Laboratory data

Experiments find that HBO2 (I, 298.15 K) has a formation enthalpy of -802.8 kJ/mol.

Experiment gives TeCl4 (298 K) a formation enthalpy of -322.8 kJ/mol.

Experiment gives K2SO3 (298 K) a formation enthalpy of -1125 kJ/mol.

Experiments find that AlB2 (hexagonal) has a formation enthalpy of -67 kJ/mol.

Experiments find that TiC (Fm-3m, B1, 298 K) has a formation enthalpy of -179.6 kJ/mol.

Experiments find that SrMoO4 (tetragonal) has a formation enthalpy of -1559 kJ/mol.

Experiments find that RuSe2 has a formation enthalpy of -170.55 kJ/mol.

Experiments find that Ba(IO3)2 (298 K) has a formation enthalpy of -1027 kJ/mol.

Experiment gives SeO2 (298 K) a formation enthalpy of -226.4 kJ/mol.

Experiments find that NaHSO4 (298 K) has a formation enthalpy of -1126 kJ/mol.

Experiments find that BaCl2 (standard enthalpy, from Born-Haber cycle data) has a formation enthalpy of -860 kJ/mol.

Experiment gives BeBr2 (298 K) a formation enthalpy of -332 kJ/mol.

Experiments find that Na2B4O7 (298 K) has a formation enthalpy of -3284.9 kJ/mol.

Experiments find that PbCO3 (Pnma, cerussite, 298.15 K) has a formation enthalpy of -700 kJ/mol.

Experiment gives KMg3AlSi3O10(OH)2 (phlogopite, 298 K) a formation enthalpy of -6219.4 kJ/mol.

Experiment gives Na3AlF6 (α, 298 K) a formation enthalpy of -3309.5 kJ/mol.

Experiments find that NaClO3 (298 K) has a formation enthalpy of -358.6 kJ/mol.

Experiment gives Bi2Se3 (298.15 K) a formation enthalpy of -145.5 kJ/mol.

Experiment gives CsTaCl6 (298 K) a formation enthalpy of -1410 kJ/mol.

Experiment gives PtS2 (hexagonal, 298 K) a formation enthalpy of -110.9 kJ/mol.

Experiments find that EuF3 has a formation enthalpy of -1638 kJ/mol.

Experiments find that CuI (F-43m, zincblende) has a formation enthalpy of -68 kJ/mol.

Experiment gives UO3(H2O) (α, orthorhombic, average of solubility-derived and hydration-enthalpy-extrapolated values, 298.15 K) a formation enthalpy of -1534.1 kJ/mol.

Experiments find that PbMoO4 (I41/a, wulfenite, 298 K) has a formation enthalpy of -1112 kJ/mol.